By experiment, one obtains for Cr23C6 (cubic) a density of 7 g/cm³.
By experiment, one obtains for ZrO2 (baddeleyite) a density of 5.75 g/cm³.
By experiment, one obtains for Co2SiO4 (Pnma, olivine, from X-ray cell) a density of 4.719 g/cm³.
Measurements on Pb(UO2)2V2O8(H2O)5 (Pbcn, curienite, measured specific gravity) yield a density of 4.88 g/cm³.
Measurements on La3S4 yield a density of 5.44 g/cm³.
Measurements on LiAl(PO4)F (amblygonite, printed as specific gravity) yield a density of 3 g/cm³.
By experiment, one obtains for ZrSiO4 (zircon, average for natural mineral samples) a density of 4.57 g/cm³.
By experiment, one obtains for Al2O3 (R-3c, ceramic, α, 99.5% purity commercial ceramic, 0% porosity) a density of 3.89 g/cm³.
By experiment, one obtains for SrCO3 (strontianite, printed as specific gravity) a density of 3.75 g/cm³.
Measurements on Gd2SiO5 (scintillator) yield a density of 6.7 g/cm³.
Measurements on CuSO4(H2O)5 yield a density of 2.279 g/cm³.
By experiment, one obtains for CuS (covellite, specific gravity of natural mineral) a density of 4.6 g/cm³.